Measured properties

In the laboratory, Si3N4 (ceramic, hot pressed, 99-100% dense, with sintering additives) shows a Poisson's ratio of 0.27.
According to lab measurements, Si (film, polycrystalline film, pseudo-isotropic) has a Poisson's ratio of 0.22.
In the laboratory, BeO (298 K) shows a Poisson's ratio of 0.204.
According to lab measurements, Si3N4 (amorphous, film) has a Poisson's ratio of 0.22.
According to lab measurements, InP (F-43m, zincblende, stress and strain within (111) plane, derived from measured elastic constants, 300 K) has a Poisson's ratio of 0.37.
According to lab measurements, CaO (polycrystal, 298 K) has a Poisson's ratio of 0.21.
In the laboratory, Fe3C (cementite) shows a Poisson's ratio of 0.361.
According to lab measurements, Cr0.2Mn0.2Fe0.4Ni0.2 (polycrystal, fcc) has a Poisson's ratio of 0.26.
In the laboratory, Ba6Y2Al4O15 (ceramic) shows a Poisson's ratio of 0.254.
According to lab measurements, B4C (ceramic, hot-pressed, minor free carbon phase) has a Poisson's ratio of 0.17.
According to lab measurements, Sc (298 K) has a Poisson's ratio of 0.279.
According to lab measurements, Al2O3 (-S12/S11, stress along a, strain in basal plane, along a, 298 K) has a Poisson's ratio of 0.3.